Reported measurements

- Rb2ZnCl4 (incommensurate to commensurate ferroelectric transition): ferroelectric Curie temperature (experimental) 192 K